Values from experiment

composition, source, Néel temperature [K]
"GdAu2In (Fm-3m, L2_1 (Heusler))", experimental, 12